Reported measurements

## SiB4
Experimental results
density: 2.47 g/cm³

## PbI2
Experimental results
density: 6.16 g/cm³

## SrTiO3 (cubic)
Experimental results
density: 5.15 g/cm³

## NiCO3 (298 K)
Experimental results
density: 4.39 g/cm³

## Au (gold, cubic)
Experimental results
density: 19.2 g/cm³

## Ti4AlN3 (polycrystal, under 1 vol% TiN)
Experimental results
density: 4.6 g/cm³

## Cu3SbS4 (I-42m, famatinite)
Experimental results
density: 4.58 g/cm³

## Mg3Si4O10(OH)2 (P-1, talc)
Experimental results
density: 2.776 g/cm³

## W (fibre)
Experimental results
density: 19.2 g/cm³

## HoSF (P63/mmc, hexagonal β)
Experimental results
density: 6.16 g/cm³

## K2SO4 (orthorhombic, 298 K)
Experimental results
density: 2.66 g/cm³

## Ti (specific gravity 60F/60F)
Experimental results
density: 4.5 g/cm³

## Ca4Al2(OH)14(H2O)6 (hydrocalumite, monoclinic, specific gravity of mineral)
Experimental results
density: 2.15 g/cm³

## Ag (Fm-3m, fcc, X-ray density, 298 K)
Experimental results
density: 10.501 g/cm³

## CdYb2Se4 (Fd-3m, spinel)
Experimental results
density: 6.71 g/cm³

## Na2B10O16(H2O)10
Experimental results
density: 1.72 g/cm³